Experimental results

[experimental] LiF: formation enthalpy = -618.2 kJ/mol
[experimental] NaBr(H2O)2 (P21/c, 298 K): formation enthalpy = -951 kJ/mol
[experimental] NaAlSiO4 (298 K): formation enthalpy = -2092.8 kJ/mol
[experimental] Al2(SeO4)3 (298.15 K): formation enthalpy = -2561.7 kJ/mol
[experimental] CaAl2Si4O12(H2O)6 (chabazite, 298 K): formation enthalpy = -7774 kJ/mol
[experimental] AlF3 (hexagonal, 298 K): formation enthalpy = -1504.1 kJ/mol
[experimental] BaSe (Fm-3m, B1, 298.15 K): formation enthalpy = -393 kJ/mol
[experimental] Cu(N3)2: formation enthalpy = 587 kJ/mol
[experimental] (BiO)2SeO3 (determinations scatter widely, none recommended, 298.15 K): formation enthalpy = -902.5 kJ/mol
[experimental] FeAl2O4 (298 K): formation enthalpy = -1969 kJ/mol
[experimental] Bi2O3: formation enthalpy = -573.2 kJ/mol
[experimental] Al2O3(H2O) (diaspore, 298 K): formation enthalpy = -2000 kJ/mol
[experimental] LiClO4(H2O)3 (298.15 K): formation enthalpy = -1298 kJ/mol
[experimental] Sr(NO3)2 (cubic): formation enthalpy = -988 kJ/mol
[experimental] LaNi5 (298 K): formation enthalpy = -157.8 kJ/mol
[experimental] NaCaPO4 (298 K): formation enthalpy = -2004.1 kJ/mol
[experimental] Na3AlF6 (P21/c, cryolite, 298 K): formation enthalpy = -3309.5 kJ/mol
[experimental] Na2Fe3Al2Si8O22(OH)2 (C2/m, Fe-glaucophane, 298 K): formation enthalpy = -10901 kJ/mol
[experimental] CaBr2(H2O)6 (P-31m, trigonal, 298 K): formation enthalpy = -2499 kJ/mol
[experimental] Cu2S (from orthorhombic sulfur, 298 K): formation enthalpy = -82 kJ/mol
[experimental] Ni(NO3)2(H2O)6 (triclinic, 298 K): formation enthalpy = -2215 kJ/mol
[experimental] Ca5Si6O17(H2O)5.5 (1.1 nm tobermorite, 298 K): formation enthalpy = -10681 kJ/mol
[experimental] OsO4 (298 K): formation enthalpy = -393.98 kJ/mol
[experimental] Mn5N2 (298 K): formation enthalpy = -204.18 kJ/mol